Experimental results

Task: give the experimental result for FeS2 (Pa-3, pyrite).
Answer: bulk modulus 158 GPa

Q: What bulk modulus has been measured for Li (Im-3m, bcc, 78 K)?
A: 13.3 GPa.

Q: What bulk modulus has been measured for Ag (Fm-3m, fcc, 298 K)?
A: 103.6 GPa.

Task: give the experimental result for InAs.
Answer: bulk modulus 57.9 GPa